Ce3Al (α, A3) was studied experimentally, and its unit cell equals a = 7.05 Å, c = 5.462 Å.

Co(NH3)5(H2O)I3 was studied experimentally, and its unit cell equals a = 10.81 Å.

As measured, MoS2 (P63/mmc, 2H, natural 2H+3R mixed-polytype sample) is found to have a unit cell of c = 12.245 Å.

As measured, ErFe10Cr2 (I4/mmm, ThMn12 type) is found to have a unit cell of a = 8.432 Å, c = 4.749 Å.

As measured, PbFe0.5Nb0.5O3 (Pm-3m, cubic perovskite) is found to have a unit cell of a = 4.01 Å.

Mn23C6 (complex fcc) was studied experimentally, and its unit cell equals a = 10.585 Å.

Ba(Gd0.5Ta0.5)O3 (tetragonal perovskite) was studied experimentally, and its unit cell equals a = 8.487 Å, c = 8.513 Å.

As measured, ThN (Fm-3m, NaCl type, melted in 1.5 atm N2, purest sample, 298 K) is found to have a unit cell of a = 5.159 Å.

Xe (Fm-3m, fcc) was studied experimentally, and its unit cell equals a = 6.13 Å.

As measured, KClO4 (F-43m, cubic, high-temperature phase above 299.5 C) is found to have a unit cell of a = 7.47 Å.

NaUF6 (R-3, LiSbF6 type, hexagonal axes) was studied experimentally, and its unit cell equals a = 5.596 Å, c = 15.526 Å.

As measured, TlSe (I4/mcm, TlSe type (tI16)) is found to have a unit cell of a = 8.036 Å, c = 7.014 Å.